Laboratory data

Q: What static permittivity has been measured for ZnS (wurtzite, 300 K)?
A: 9.6.

Q: What static permittivity has been measured for CuGaSe2 (I-42d, chalcopyrite, directional average, (2 perpendicular + parallel)/3, 300 K)?
A: 11.

Task: give the experimental result for CdTe (cubic, 77 K).
Answer: static permittivity 11

Task: give the experimental result for Ba4Nd7.4667Bi1.8667Ti18O54 (ceramic, at microwave frequency).
Answer: static permittivity 92.4

Task: give the experimental result for NaBr (at 1 MHz, 293 K).
Answer: static permittivity 6

Task: give the experimental result for SiO2 (amorphous, 298 K).
Answer: static permittivity 3.8

Q: What static permittivity has been measured for NdGaO3 (perovskite)?
A: 25.

Task: give the experimental result for SiO2 (amorphous, quartz glass, at MHz frequency).
Answer: static permittivity 3.9